Values from experiment

composition	hyperfine field (experimental) [T]
MgFe2O4 (ceramic, B site, slow-cooled, for Fe, 298 K)	49.6
FeOOH (Cmcm, lepidocrocite (γ), heat-treated sample, for Fe, 4.2 K)	45.6
MgFe2O4 (ceramic, A site, slow-cooled, for Fe, 298 K)	46.4
BaCo0.2Zn0.2Ti0.4Fe11.2O19 (P63/mmc, polycrystal, M-type hexaferrite (magnetoplumbite), 12k'' component of 12k site, for Fe, 298 K)	37.3